Mn3O4 (I41/amd, hausmannite, 298 K) was studied experimentally, and its heat capacity equals 140 J/(mol K).